Laboratory data

composition	Grüneisen parameter (experimental)
NaI (Fm-3m, NaCl structure, low-temperature limit (T to 0 K))	1.04
Au (from cV/beta extrapolated to 0 K)	3.04
Al2O3 (300 K)	1.32
Hg2Cl2 (tetragonal, thermodynamic, using Hill average bulk modulus, 298 K)	1.387
Ag (nominal value, 300 K)	2.4
N2 (Pa-3, α, 35 K)	2.83
Mg (P63/mmc, hcp, 293 K)	1.55
Yb	1
P (white, from thermal expansion, compressibility and heat capacity)	2.4
Fe (α)	1.81
CsBr (CsCl type, 200 K)	2.06
Al (lattice part, limit T near 0 K, as -dlnTheta0/dlnV)	2.65
KBr (lattice part, limit T near 0 K, as -dlnTheta0/dlnV)	0.3
Lu (P63/mmc, hcp)	1.15
Au (fcc)	3.03
In (at normal volume (V/V0 = 1))	2.24